Values from experiment

[experimental] Cr2O3 (298.15 K): formation enthalpy = -1135 kJ/mol
[experimental] In2O3 (298 K): formation enthalpy = -925.27 kJ/mol
[experimental] Ag2S (acanthite, 298.15 K): formation enthalpy = -32 kJ/mol
[experimental] Fe8N (298 K): formation enthalpy = -11.286 kJ/mol
[experimental] MgS (298.15 K): formation enthalpy = -346 kJ/mol
[experimental] CaZrO3 (perovskite, 298.15 K): formation enthalpy = -1766.9 kJ/mol
[experimental] FeTiO3 (ilmenite, 298 K): formation enthalpy = -1231.3 kJ/mol
[experimental] CrF2 (298 K): formation enthalpy = -779.9 kJ/mol